| Material | Band gap (eV) |
|---|---|
| ZrSiO4 | 6.5 |
| Os2Zr | 0 |